When K2Pt(CN)4Br0.30(H2O)3.2 (3d5/2, for Br, 153 K) is measured, the core-level binding energy is 67.93 eV.